By experiment, one obtains for BePb3F8 (at 589 nm) a refractive index of 1.725.

By experiment, one obtains for Be4Si2O7(OH)2 (at 589 nm, bertrandite, least principal value) a refractive index of 1.589.

By experiment, one obtains for ZnSe (film, at 550 nm) a refractive index of 2.57.

Measurements on CsF (at 589 nm, cubic, 298 K) yield a refractive index of 1.478.